Measured properties

In the laboratory, NaMgF3 (perovskite (orthorhombic), 298 K) shows an elastic constant C13 of 45.1 GPa.
In the laboratory, NaNH4SeO4(H2O)2 (293 K) shows an elastic constant C13 of 11.1 GPa.
According to lab measurements, Mg has an elastic constant C13 of 21.7 GPa.
In the laboratory, Nd (P63/mmc, α-La type (dhcp)) shows an elastic constant C13 of 16.6 GPa.
According to lab measurements, ZnO (zincite, constant electric field, 298 K) has an elastic constant C13 of 106.1 GPa.
In the laboratory, CdGeAs2 shows an elastic constant C13 of 59.6 GPa.
According to lab measurements, LiNbO3 (R3c) has an elastic constant C13 of 75 GPa.
In the laboratory, Mg2Ca (P63/mmc) shows an elastic constant C13 of 15 GPa.
According to lab measurements, Mg2SiO4 (wadsleyite (β)) has an elastic constant C13 of 95.2 GPa.
In the laboratory, K2SO4 (orthorhombic, 293 K) shows an elastic constant C13 of 20.95 GPa.
In the laboratory, H2O (ice, 150 K) shows an elastic constant C13 of 6.75 GPa.
In the laboratory, SiO2 (α-quartz, constant electric field, adiabatic, 300 K) shows an elastic constant C13 of 11.91 GPa.